Experimental results

[experimental] Ni80Fe20 (film, electrodeposited permalloy): saturation magnetisation = 1 T
[experimental] Y3Fe4.97Co0.03O12 (garnet, 293 K): saturation magnetisation = 0.175 T
[experimental] Fe74Si16.5Al9.5 (film, 298 K): saturation magnetisation = 1 T
[experimental] Sm2Fe17N2.94 (powder, Th2Zn17 type, 298 K): saturation magnetisation = 1.51 T